Reported measurements

Measurements on BaPb0.75Bi0.25O3 (x about 0.25) yield a superconducting temperature of 12 K.
By experiment, one obtains for Li0.9Mo6O17 (flux-grown; sample dependent) a superconducting temperature of 1.9 K.
Measurements on Bi2Sr2CaCu2O8 (2212) yield a superconducting temperature of 92 K.
Measurements on Y0.9Cr0.1C1.45 (A2C3 structure, cubic) yield a superconducting temperature of 12 K.
Measurements on CeCu2Si2 (I4/mmm, ThCr2Si2 type) yield a superconducting temperature of 0.7 K.
By experiment, one obtains for RuSr2GdCu2O8 (1212 triple perovskite, approximate) a superconducting temperature of 30 K.
Measurements on PdSbSe (C2) yield a superconducting temperature of 1 K.
By experiment, one obtains for YBa1.5La0.5Cu3O7.19 (tetragonal 1-2-3, onset) a superconducting temperature of 43 K.
By experiment, one obtains for Mo0.220Re0.177Ru0.200Ir0.191Pt0.212 (hcp) a superconducting temperature of 1.1 K.
By experiment, one obtains for Y0.9Tb0.1Ba2Cu3O7 (film, onset) a superconducting temperature of 92 K.
Measurements on Hg (solid, isotopic sample, average atomic mass 203.4 u) yield a superconducting temperature of 4.1 K.
By experiment, one obtains for PtV3 a superconducting temperature of 2.8 K.
By experiment, one obtains for TlMo6Se8 a superconducting temperature of 12 K.
By experiment, one obtains for Bi (film, approximate, very thin film about 10 nm; bulk not superconducting at 1 atm) a superconducting temperature of 6 K.
Measurements on Ti3Ir (Pm-3n, A15, highest reported, composition may deviate from 3:1) yield a superconducting temperature of 5.4 K.
Measurements on B4LuRu4 (LuRu4B4 type) yield a superconducting temperature of 2 K.